| formula | elastic constant C55 [GPa], lab-measured |
|---|---|
| Mn2SiO4 (olivine, 298 K) | 56 |
| U (alpha, 293 K) | 74 |
| KNO3 (293 K) | 5.4 |
| KAlSi3O8 (orthoclase, natural mineral, first of two data sets) | 23 |
| ZnO (P63mc, wurtzite, 298 K) | 45 |
| LiCsSO4 (Pcmn axis setting, 298 K) | 16 |
| CdS (P63mc, wurtzite) | 15 |